Reported measurements

When Ca1.08Ce0.92Al0.72Fe2.17Mn0.07Ti0.14Si2.94O12(OH) (at 589 nm, epidote, natural, middle principal value) is measured, the refractive index is 1.855.
Researchers measured Ga2O3(H2O) (orthorhombic, single value) and found that its refractive index is 1.84.
When Al2O3 (at 694 nm, ruby, lightly Cr-doped; laser wavelength) is measured, the refractive index is 1.76.
When CuAl6(PO4)4(OH)8(H2O)4 (at 589 nm, turquoise, triclinic, greatest principal value) is measured, the refractive index is 1.65.